Values from experiment

composition & method & Debye temperature [K] \\
\hline
PbS & experiment & 194 \\